composition & method & extinction coefficient \\
\hline
MoS2 (monolayer, visible) & experiment & 0.6 \\